K₂Ag₂Sn₂S₆
Band-gap energy: 2.43 eV

Tl₄SnSe₄
Band-gap energy: 1.5 eV

HgSn
Band-gap energy: 0 eV

HgEuSnS₄
Band-gap energy: 2.14 eV